Na2HAsO4(H2O)12 (at 671 nm, monoclinic, middle principal value) by measurement -> refractive index 1.4462
NaNO2 (at 532.5 nm, middle principal value) by measurement -> refractive index 1.4147
C (Fd-3m, at 470 nm, diamond, 298 K) by measurement -> refractive index 2.444
SiO2 (at 589 nm, quartz (low, below 573 C), along c) by measurement -> refractive index 1.5534